Reported measurements

By experiment, one obtains for Mg (for Mg, along c, 773 to 903 K) a diffusion prefactor D0 of 1.8 cm²/s.